Reported measurements

## Yb2Ni3B6 (298 K)
Measured results
unit cell: b = 8.607 Å